CsBr (E_g = 7.3 eV) is an insulator.

Cs2Au2Br6 has a gap of approximately 1.6 eV.